{"formula": "NdRu3B2 (P6/mmm, hexagonal CeCo3B2 type)", "source": "measured", "unit cell": "a = 5.544 Å"}